Reported measurements

formula, source, unit cell
"YBa2Cu3O6.19 (tetragonal, annealed under vacuum at 450 C)", lab-measured, "a = 3.86 Å, c = 11.8 Å"
"Sr4V3O8 (powder, tetragonal cell, oxygen-deficient (O content 7.5-8.0), approximate subcell ignoring superstructure along a)", lab-measured, "a = 3.8 Å, c = 14.5 Å"